Reported measurements

[lab-measured] Pu (α, 298 K): thermal conductivity = 6.74 W/(m K)
[lab-measured] Al2O3 (ceramic, 99.7% purity, 293 K): thermal conductivity = 32 W/(m K)
[lab-measured] C (Fd-3m, diamond, type II, 773 K): thermal conductivity = 850 W/(m K)
[lab-measured] Cu0.686Zn0.314 (approximate, composition converted from wt%, 77 K): thermal conductivity = 48 W/(m K)